La0.8Sr0.2Ga0.8Mg0.2O2.8 (orthorhombic) | experimental | unit cell a = 5.498 Å, b = 7.792 Å, c = 5.533 Å
AgFe2S3 (argentopyrite, 298 K) | experimental | unit cell a = 6.64 Å, b = 11.47 Å, c = 6.45 Å